Q: What Debye temperature has been measured for HgTe (low-temperature limit)?
A: 148 K.